MgS (extrapolated to infinite wavelength) | experimental | refractive index 2.1
Nd2(SO4)3(H2O)8 (at 589 nm, monoclinic, middle principal value) | experimental | refractive index 1.6
LiKSi2O5 (at 589 nm, greatest principal value) | experimental | refractive index 1.5
SiC (at 589 nm, hexagonal (moissanite), along c) | experimental | refractive index 2.7
As2O3 (at 589 nm, cubic, 298 K) | experimental | refractive index 1.8
YCa4O(BO3)3 (at 1061 nm, Nd-doped, greatest principal value) | experimental | refractive index 1.7
Mg3B7O13Cl (at 589 nm, boracite, orthorhombic) | experimental | refractive index 1.7
LiAlSi2O6 (at 589 nm, spodumene, least principal value) | experimental | refractive index 1.6